Experimental results

formula	standard entropy (experimental) [J/(mol K)]
Ca4Al2(OH)14(H2O)12 (298 K)	1120
HgO (red, 298 K)	70.32
CdCO3 (R-3c, 298 K)	105.4
Nb (Im-3m, bcc, 298 K)	36.5
TiO2 (P42/mnm, rutile, internally consistent dataset, optimised value, 298 K)	50.46
BaCl2(H2O) (298 K)	167
SiO2 (amorphous, 298 K)	46.9
BaSi2O5 (298 K)	153.1
Be2SiO4 (R-3, phenakite, 298.15 K)	64.4
MgF2 (P42/mnm, sellaite, 298 K)	57.24
LiF (298 K)	35.7
PrNi2 (298.15 K)	136.58
Cu2Se (tetragonal, 298 K)	129.7
AgNO3 (298.15 K)	140.92
FeCl3 (298 K)	148
BaF2 (298 K)	96